Laboratory data

[lab-measured] Cs2Zn(SO4)2(H2O)6 (at 656 nm, least principal value): refractive index = 1.4998
[lab-measured] CaF2 (Fm-3m, at 193 nm, fluorite, relative to air, 291 K): refractive index = 1.5012
[lab-measured] FeGe(OH)6 (P42/n, at 589 nm, stottite, in the basal plane): refractive index = 1.738
[lab-measured] Au (film, at 1070 nm): refractive index = 0.25
[lab-measured] Mn2SiO4 (tephroite, natural mineral): refractive index = 1.807
[lab-measured] NaAlSiO4 (at 589 nm, biaxial form, least principal value): refractive index = 1.509
[lab-measured] Rb2Mg(SO4)2(H2O)6 (at 671 nm, middle principal value): refractive index = 1.4664
[lab-measured] UO4(H2O)4 (at 589 nm, middle principal value): refractive index = 1.579
[lab-measured] In (film, at 650 nm, 295 K): refractive index = 0.9
[lab-measured] ZnSe (average index): refractive index = 2.62
[lab-measured] TiO2 (P42/mnm, at 589 nm, rutile, average over directions): refractive index = 2.755
[lab-measured] Fe2(PO4)(OH) (P21/c, at 589 nm, wolfeite, natural crystal, minor Mn, greatest principal value): refractive index = 1.746
[lab-measured] Al7(BO3)(SiO4)3O3 (at 589 nm, dumortierite, natural red-brown gem, greatest principal value): refractive index = 1.723
[lab-measured] SiO2 (at 589 nm, tridymite, average index): refractive index = 1.47
[lab-measured] CoSO4(H2O)7 (at 589 nm, bieberite, single value): refractive index = 1.483
[lab-measured] Na8Al6Si6O24SO4 (at 589 nm, noselite): refractive index = 1.49
[lab-measured] CsCr(SO4)2(H2O)12 (at 718 nm, alum, relative to air, 279 to 285 K): refractive index = 1.4763
[lab-measured] KAlSi3O8 (at 589 nm, sanidine, mineral, anisotropic): refractive index = 1.53
[lab-measured] Pb3Mn(AsO3)2(AsO2(OH)) (at 589 nm, trigonite, least principal value): refractive index = 2.07
[lab-measured] Ca5(PO4)3F (at 589 nm, fluorapatite, approximate): refractive index = 1.633
[lab-measured] K2CrO4 (at 589 nm, tarapacaite, least principal value): refractive index = 1.687
[lab-measured] CaCuSi4O10 (P4/ncc, at 589 nm, cuprorivaite, in the basal plane): refractive index = 1.636
[lab-measured] InAs (near the band-gap wavelength): refractive index = 3.52
[lab-measured] Re (at 622 nm, bulk): refractive index = 3.41